Laboratory data

[lab-measured] Sn (alpha): density = 5810 kg/m³
[lab-measured] PbO2 (tetragonal, 293 K): density = 9375 kg/m³
[lab-measured] TiO2 (P42/mnm, rutile, 200 K): density = 4270 kg/m³
[lab-measured] Kr (solid, 117 K): density = 2823 kg/m³
[lab-measured] CaMgSi2O6 (diopside): density = 3400 kg/m³
[lab-measured] Li (99.8% 7Li, 293 K): density = 537 kg/m³
[lab-measured] Co (298 K): density = 8920 kg/m³
[lab-measured] BaI2 (298 K): density = 5150 kg/m³
[lab-measured] Ni(OH)2 (P-3m1, β): density = 3850 kg/m³
[lab-measured] Pb2Al4(OH)8(CO3)4(H2O)3 (Pmma, dundasite): density = 3550 kg/m³
[lab-measured] MoN (hexagonal): density = 9180 kg/m³
[lab-measured] NH4Cl (solid, 293 K): density = 1536 kg/m³